Laboratory data

Measurements on BaPt3.5Au0.5Ge12 (filled skutterudite, in 2 mT field) yield a superconducting temperature of 5.27 K.

Measurements on Ta10Mo5W30Re35Ru20C2 (P42/mnm, σ) yield a superconducting temperature of 4.8 K.

By experiment, one obtains for Al (Fm-3m, fcc) a superconducting temperature of 1.19 K.

By experiment, one obtains for Tl2Ba2Ca2Cu3O10 (highest value, nominal oxygen content) a superconducting temperature of 125 K.